Measured properties

composition & method & Young's modulus [GPa] \\
\hline
Fe0.938Si0.062 (Fe-3.2 wt% Si, along [110]) & experiment & 216 \\